Experimental results

Experiment gives Nb2O5 (film, plastic hardness, slightly higher than HIT) an indentation hardness of 10 GPa.